Measurements on KCNS (at 589 nm, middle principal value, 298 K) yield a refractive index of 1.7.

By experiment, one obtains for BN (film, at 541 nm, glassy film from B2H6 and NH3 in H2, deposited at 900 C) a refractive index of 1.7.

Measurements on ZnSe (film, near-IR) yield a refractive index of 2.4.

Measurements on WSi2 (I4/mmm, at 193.7 nm, C11b, along c) yield a refractive index of 1.1.

Measurements on NH4B5O8(H2O)4 (Aea2, at 589 nm, greatest principal value) yield a refractive index of 1.5.

By experiment, one obtains for Al2SiO5 (Pnnm, at 589 nm, andalusite, extrapolated to pure composition, least principal value) a refractive index of 1.6.

Measurements on CoGa2O4 (at 800 nm, spinel) yield a refractive index of 2.

Measurements on FeSO4(H2O)4 (at 589 nm, middle principal value) yield a refractive index of 1.5.

Measurements on KMg3AlSi3O10F2 (at 589 nm, fluorphlogopite, monoclinic, greatest principal value) yield a refractive index of 1.5.

Measurements on KClO4 (at 589 nm, orthorhombic) yield a refractive index of 1.5.

Measurements on B2O3 (amorphous, at 589 nm, dense glass, densified glass) yield a refractive index of 1.5.

Measurements on Mg0.8Fe1.2SiO4 (Pnma, at 589 nm, olivine, least principal value) yield a refractive index of 1.8.

Measurements on La2(CO3)3(H2O)9 (at 589 nm, lanthanite, middle principal value) yield a refractive index of 1.6.

Measurements on Mn3AsO4(OH)4 (at 589 nm, flinkite) yield a refractive index of 1.8.

By experiment, one obtains for Cu2(OH)3Cl (at 589 nm, paratacamite, middle principal value) a refractive index of 1.8.

Measurements on MnAl2Si2O6(OH)4 (at 589 nm, carpholite, least principal value) yield a refractive index of 1.6.